Experimental results

| compound | unit cell, experimental |
|---|---|
| Zr63.5Fe31.5O5 (Fd-3m, Ti2Ni type, arc-melted and annealed alloy) | a = 12.189 Å |
| Sm2SiO4Se (orthorhombic) | a = 6.126 Å, b = 7.09 Å, c = 10.94 Å |